- SrTiO3 (nominally undoped, uncontrolled impurities, 300 K): static permittivity (lab-measured) 280
- Ge (low frequency): static permittivity (lab-measured) 15.8
- TiO2 (P42/mnm, rutile, in the basal plane): static permittivity (lab-measured) 92
- NaCl (at 1 kHz): static permittivity (lab-measured) 5.9
- Si0.72C0.28 (amorphous, film, hydrogenated (a-SixC1-x:H), plasma CVD film): static permittivity (lab-measured) 7.3
- PbNb2O6 (ceramic, poled ceramic): static permittivity (lab-measured) 225
- Sb2S3 (in the basal plane, 320 K): static permittivity (lab-measured) 22
- TiO2 (tetragonal, in the basal plane): static permittivity (lab-measured) 89
- NaCl (at 100 kHz, 358 K): static permittivity (lab-measured) 5.98
- AlN (ceramic, at MHz, commercial sintered ceramic): static permittivity (lab-measured) 8.8
- Ba3MgNb2O9 (ceramic, complex perovskite, microwave frequency): static permittivity (lab-measured) 32
- KNbO3 (orthorhombic mm2, unclamped, along x3): static permittivity (lab-measured) 55
- PbCO3 (cerussite, at about 100 MHz, along a): static permittivity (lab-measured) 25.5
- SiO2 (amorphous, film, approximate): static permittivity (lab-measured) 4
- Li2.08TiO3 (ceramic, rock salt superstructure, at microwave frequency, nominal composition with excess Li): static permittivity (lab-measured) 24.6
- La2O3 (P-3m1, hexagonal): static permittivity (lab-measured) 30
- Ba4LaSnNb3O15 (ceramic, at 5.9 GHz): static permittivity (lab-measured) 39
- KB5O8(H2O)4 (orthorhombic, clamped, along z): static permittivity (lab-measured) 4.5
- CdSe (P63mc, wurtzite, in the basal plane): static permittivity (lab-measured) 9.33
- Bi0.47Na0.4465Ag0.0235Ba0.06TiO3 (ceramic, at 1 kHz, 298 K): static permittivity (lab-measured) 919
- CaYAlO4 (at 5 GHz, 77 K): static permittivity (lab-measured) 20
- BN (ceramic, hexagonal, hot isostatically pressed, porosity up to 2%): static permittivity (lab-measured) 4
- LiNbO3 (at 100 kHz, along c): static permittivity (lab-measured) 29
- Ga2O3 (approximate): static permittivity (lab-measured) 10
- ZnSe (F-43m, zincblende): static permittivity (lab-measured) 8.8
- BN (film, at 1 kHz, deposited on Cu, 448 K): static permittivity (lab-measured) 4.4
- TiO2 (10^2 to 10^7 Hz, in the basal plane, 298 K): static permittivity (lab-measured) 86
- KH2PO4 (tetragonal, free (constant stress), along c): static permittivity (lab-measured) 22
- LiNbO3 (clamped, along c): static permittivity (lab-measured) 23
- PbTe (298 K): static permittivity (lab-measured) 414
- CaTi0.5Al0.25Nb0.25O3 (ceramic, at microwave frequency): static permittivity (lab-measured) 48
- Ag2O (298 K): static permittivity (lab-measured) 8.8